[measured] Tl (293 K): density = 11.86 g/cm³
[measured] Cr2O3 (α-Al2O3 structure, relative density): density = 5.22 g/cm³
[measured] Nd2AlO3N (tetragonal, X-ray density from lattice parameters): density = 7.23 g/cm³
[measured] Si (fcc, 293 K): density = 2.33 g/cm³
[measured] KEuGeS4 (monoclinic, X-ray density, 167 K): density = 3.671 g/cm³
[measured] KAl4(AsO4)3(OH)4(H2O)6.5 (alumopharmacosiderite, calculated from X-ray cell): density = 2.676 g/cm³
[measured] Cr (291 K): density = 7.193 g/cm³
[measured] P (white, 298 K): density = 1.8 g/cm³